- Pt3Fe: Néel temperature (lab-measured) 170 K
- TbSb: Néel temperature (lab-measured) 15.1 K
- Fe2O3 (R-3c, hematite, weakly ferromagnetic between 260 K and this temperature): Néel temperature (lab-measured) 956 K
- MnS2 (Pa-3, hauerite (pyrite type)): Néel temperature (lab-measured) 47.93 K
- Ho0.95Dy0.05 (onset of helical order): Néel temperature (lab-measured) 135 K
- KO2 (given as magnetic ordering temperature): Néel temperature (lab-measured) 7.1 K
- Cr2.7Ti0.3Se4: Néel temperature (lab-measured) 38 K
- GdNiSi2 (Cmcm, CeNiSi2 type): Néel temperature (lab-measured) 21 K
- Ni2MnAl (B2/L2_1, quenched): Néel temperature (lab-measured) 295 K
- Er0.20Dy0.80 (approximate): Néel temperature (lab-measured) 165 K
- EuTiO3 (cubic): Néel temperature (lab-measured) 5.2 K
- UGa3 (Pm-3m, Cu3Au type): Néel temperature (lab-measured) 70 K
- Sr2NiWO6 (I4/m, powder, tetragonal double perovskite, nanocrystalline, 49 nm crystallites): Néel temperature (lab-measured) 57 K
- K2NiF4 (I4/mmm, tetragonal): Néel temperature (lab-measured) 97 K
- Ca3Mn2Ge3O12 (garnet): Néel temperature (lab-measured) 13 K
- GdS (Fm-3m, NaCl type): Néel temperature (lab-measured) 47 K
- FeF2 (crystalline): Néel temperature (lab-measured) 78 K
- Er (onset of axial wave order): Néel temperature (lab-measured) 85 K
- SrFeO2.97: Néel temperature (lab-measured) 130 K
- CeNiGe2 (Cmcm, CeNiSi2 type): Néel temperature (lab-measured) 3.9 K
- CsNiF3 (P63/mmc, hexagonal): Néel temperature (lab-measured) 2.61 K
- Nd3Ga5O12 (garnet): Néel temperature (lab-measured) 0.516 K
- FeOOH (α): Néel temperature (lab-measured) 400 K
- ZnFe2O4: Néel temperature (lab-measured) 9.5 K
- CeZn2 (Imma, KHg2 type): Néel temperature (lab-measured) 8 K
- LuVO3 (Pnma, orthorhombic perovskite): Néel temperature (lab-measured) 100 K
- UPdSn (hexagonal GaGeLi type, noncollinear; second magnetic transition at 20 K): Néel temperature (lab-measured) 45 K
- ErMnO3 (hexagonal, approximate, Mn3+ order): Néel temperature (lab-measured) 80 K
- FePSe3 (R-3): Néel temperature (lab-measured) 115 K
- GdFeO3 (Pnma, Gd sublattice ordering, Fe orders far higher, for Gd): Néel temperature (lab-measured) 2.6 K
- Y3Ni13B2 (cusp, weak ferromagnetic component superposed): Néel temperature (lab-measured) 68 K
- Sr3Cu3(PO4)4: Néel temperature (lab-measured) 0.9 K